Laboratory data

formula & method & unit cell \\
\hline
Ca2Mn2(Si4O11(OH)2)(OH)2(H2O)2 (ruizite) & experiment & a = 11.95 Å, b = 6.17 Å, c = 9.03 Å \\
TlBa2Ca2Cu3O9 (Tl-1223, self-flux grown, nominal oxygen content) & experiment & a = 3.855 Å \\
Si (298 K) & experiment & a = 5.43 Å \\
Li (bcc) & experiment & a = 3.491 Å \\